Measured properties

By experiment, one obtains for B (amorphous, 298 K) a formation enthalpy of 4.4 kJ/mol. By experiment, one obtains for K2PdCl4 (P4/mmm, 298.15 K) a formation enthalpy of -1095 kJ/mol. Measurements on HgO (orthorhombic, 298 K) yield a formation enthalpy of -90.83 kJ/mol. Measurements on ZnCO3 (298 K) yield a formation enthalpy of -818 kJ/mol. By experiment, one obtains for TlBr (298 K) a formation enthalpy of -172.4 kJ/mol. By experiment, one obtains for BeO (298 K) a formation enthalpy of -611.1 kJ/mol. By experiment, one obtains for Sn(OH)4 (298 K) a formation enthalpy of -1131.8 kJ/mol. By experiment, one obtains for LaNi5 (298 K) a formation enthalpy of -161.4 kJ/mol. Measurements on Sb4O6 (cubic, 298 K) yield a formation enthalpy of -1440.6 kJ/mol. Measurements on CuSO4(H2O)5 (298 K) yield a formation enthalpy of -2277 kJ/mol. By experiment, one obtains for CaFeSi2O6 (C2/c, hedenbergite, 298 K) a formation enthalpy of -2843.4 kJ/mol. By experiment, one obtains for Sm2O3 (298 K) a formation enthalpy of -1817 kJ/mol. By experiment, one obtains for UOF2(H2O) (298.15 K) a formation enthalpy of -1802 kJ/mol. By experiment, one obtains for Li2CO3 (monoclinic, 298 K) a formation enthalpy of -1215.5 kJ/mol. By experiment, one obtains for TiO (298.15 K) a formation enthalpy of -542.7 kJ/mol. Measurements on BaTiO3 (tetragonal) yield a formation enthalpy of -1641 kJ/mol. By experiment, one obtains for FeS2 (pyrite, 298 K) a formation enthalpy of -177.9 kJ/mol. Measurements on CdSO4 (298 K) yield a formation enthalpy of -935 kJ/mol. By experiment, one obtains for Ni3Sn (LT, 293 K) a formation enthalpy of -91.9 kJ/mol. Measurements on BeF2 (α, 298 K) yield a formation enthalpy of -1027 kJ/mol. Measurements on In2O3 (298 K) yield a formation enthalpy of -931.6 kJ/mol. By experiment, one obtains for KIO4 (I41/a, tetragonal, H0_4, 298 K) a formation enthalpy of -467 kJ/mol. By experiment, one obtains for V2C (298 K) a formation enthalpy of -147.28 kJ/mol. By experiment, one obtains for MgSe a formation enthalpy of -250 kJ/mol.